Measured properties

Researchers measured SrCO3 (Pnma, strontianite, aragonite type, specific gravity) and found that its density is 3.7 g/cm³.

Researchers measured As and found that its density is 5.72 g/cm³.

Researchers measured Cs2SnAs2Se9 (monoclinic, calculated from X-ray cell) and found that its density is 4.761 g/cm³.

When Ni3S4 (cubic) is measured, the density is 4.7 g/cm³.

Researchers measured Ca2Mg5Si8O22(OH)2 (C2/m, tremolite) and found that its density is 2.9 g/cm³.

Researchers measured GdS2 and found that its density is 5.9 g/cm³.

Researchers measured Lu (298 K) and found that its density is 9.79 g/cm³.

Researchers measured AmH3 (298 K) and found that its density is 9.76 g/cm³.

When CuB34 (R-3m) is measured, the density is 2.57 g/cm³.

Researchers measured TaSi2 (hexagonal) and found that its density is 9.1 g/cm³.

When SrThO3 (orthorhombic perovskite, theoretical density) is measured, the density is 7.07 g/cm³.

When Hg(CN)2 (tetragonal, 298 K) is measured, the density is 3.996 g/cm³.

Researchers measured CoF3 (rhombohedral) and found that its density is 3.88 g/cm³.

When SiO2 (quartz, 298 K) is measured, the density is 2.7 g/cm³.

When Fe0.764Al0.236 is measured, the density is 6.7 g/cm³.

Researchers measured As2S3 (orpiment) and found that its density is 3.489 g/cm³.